Reported measurements

Experiment gives GaP an electron mass of 0.254 m_e.